Reported measurements

When U is measured, the heat of fusion is 8.72 kJ/mol.
When CaBr2(H2O)6 is measured, the heat of fusion is 35.6 kJ/mol.